NH4I (cubic, 298 K) | experimental | density 2.514 g/cm³
Sc2O3 (293 K) | experimental | density 3.86 g/cm³
C (graphite, natural mineral, 288 K) | experimental | density 2.267 g/cm³
Al2O3 (trigonal, approximate theoretical density) | experimental | density 4 g/cm³
P (red, 293 K) | experimental | density 2.35 g/cm³
ZnCO3 (hexagonal) | experimental | density 4.4 g/cm³
ZnO (Ga-doped scintillator) | experimental | density 5.61 g/cm³
S (beta (monoclinic)) | experimental | density 1.982 g/cm³